Lithium aluminum nitride is characterized by a forbidden gap of about 4.4 eV.

Molybdenum mononitride (MoN) is a metal (E_g = 0 eV).